Researchers measured AlN (P63mc, wurtzite, 298 K) and found that its linear thermal expansion coefficient is 2.56 10⁻⁶/K.
Researchers measured ZnO (in the basal plane, 300 K) and found that its linear thermal expansion coefficient is 4.51 10⁻⁶/K.
Researchers measured Si (500 K) and found that its linear thermal expansion coefficient is 3.606 10⁻⁶/K.
Researchers measured Nd2S3 (300 to 1350 K) and found that its linear thermal expansion coefficient is 12.9 10⁻⁶/K.